Measured properties

Measurements on Al2O3 (R-3c, sapphire, synthetic, 293 K) yield an elastic constant C11 of 496.8 GPa.

By experiment, one obtains for InAs (2 K) an elastic constant C11 of 85.4 GPa.

Measurements on NaBrO3 (298 K) yield an elastic constant C11 of 55.7 GPa.

Measurements on KMg3(AlSi3O10)(OH)2 (phlogopite) yield an elastic constant C11 of 180 GPa.

By experiment, one obtains for Nb an elastic constant C11 of 240.2 GPa.

By experiment, one obtains for Ba2NaNb5O15 (orthorhombic, constant electric field) an elastic constant C11 of 239 GPa.

By experiment, one obtains for Na (Im-3m, A2, adiabatic, 78 K) an elastic constant C11 of 8.57 GPa.

Measurements on KNbO3 (Pm-3m, cubic perovskite) yield an elastic constant C11 of 255 GPa.

By experiment, one obtains for Fe (Im-3m, α (bcc), adiabatic, 298 K) an elastic constant C11 of 232.2 GPa.

By experiment, one obtains for Mo (Im-3m, bcc, 298 K) an elastic constant C11 of 460 GPa.

By experiment, one obtains for Fe (Im-3m, bcc, 300 K) an elastic constant C11 of 225.9 GPa.

Measurements on SrMoO4 yield an elastic constant C11 of 115.46 GPa.